Q: What unit cell has been measured for Ta (bcc, 293 K)?
A: a = 3.3 Å.